Laboratory data

When Yb0.1Y0.9Al3(BO3)4 (in the basal plane, 298 to 573 K) is measured, the linear thermal expansion coefficient is 1.2 10⁻⁶/K.
When Cr2GeC (average over a and c axes) is measured, the linear thermal expansion coefficient is 14.5 10⁻⁶/K.